formula & method & Young's modulus [GPa] \\
\hline
Ta (Im-3m, body-centered cubic, 298 K) & experiment & 186 \\